Reported measurements

CoO (rocksalt) by measurement -> magnetic order antiferromagnetic
Fe60Al40 (Im-3m, A2, chemically disordered by ion irradiation) by measurement -> magnetic order ferromagnetic
Pr2Fe17 (R-3m, polycrystal, Th2Zn17 type) by measurement -> magnetic order ferromagnetic
CoMnSb (semi-Heusler) by measurement -> magnetic order ferromagnetic
MnAlGe (Cu2Sb type) by measurement -> magnetic order ferromagnetic
KMnAs (P4/nmm, powder) by measurement -> magnetic order antiferromagnetic
NaMnF3 (Pnma, orthorhombic, G-type) by measurement -> magnetic order antiferromagnetic
FeRh (Pm-3m, B2, AF-II type ground state) by measurement -> magnetic order antiferromagnetic
Mn75P15C10 (amorphous) by measurement -> magnetic order antiferromagnetic
Ce (cph) by measurement -> magnetic order antiferromagnetic
EuTe (Fm-3m, rock salt, undoped, insulating) by measurement -> magnetic order antiferromagnetic
CrN (type IV fcc spin arrangement) by measurement -> magnetic order antiferromagnetic
La2CuO4 (undoped, slightly oxygen deficient) by measurement -> magnetic order antiferromagnetic
Ho (below 20 K; spiral antiferromagnet from 20 to 133 K) by measurement -> magnetic order ferromagnetic
Mn3GaN (antiperovskite, noncollinear Gamma5g spin structure) by measurement -> magnetic order antiferromagnetic
Eu8Ga16Ge30 (α, clathrate-VIII) by measurement -> magnetic order ferromagnetic
Pb(Fe0.6667W0.3333)O3 (perovskite, partially ordered B site, 298 K) by measurement -> magnetic order ferrimagnetic
Ho0.1Tb0.9 (planar ferromagnet, helical at higher temperature) by measurement -> magnetic order ferromagnetic
VCl3 (R-3c, trigonal) by measurement -> magnetic order antiferromagnetic
BaFe12O19 (P63/mmc, M-type hexagonal ferrite, 4.2 K) by measurement -> magnetic order ferrimagnetic
Nb2Mn4O9 by measurement -> magnetic order antiferromagnetic
UCoGe (weak) by measurement -> magnetic order ferromagnetic
BiCrO3 (C2/c, monoclinic, with weak ferromagnetism) by measurement -> magnetic order antiferromagnetic
HoAl2 (Fd-3m, MgCu2 type) by measurement -> magnetic order ferromagnetic